Experimental results

When SeO2 (298 K) is measured, the formation enthalpy is -54 kcal/mol.
When FePO4 (298 K) is measured, the formation enthalpy is -300 kcal/mol.